[lab-measured] Pt0.95W0.05 (annealed): Vickers hardness = 1.3 GPa